Measured properties

| composition | hyperfine field [kOe], measured |
|---|---|
| GdBa2Cu3O7 (Gd site, for Gd) | 302 |